| compound | magnetic order, measured |
|---|---|
| TbB2 (P6/mmm, AlB2 type) | ferromagnetic |
| NdMnO3 (A-type) | antiferromagnetic |